Measured properties

[experimental] CaMoO4 (tetragonal, 298 K): elastic constant C16 = -14 GPa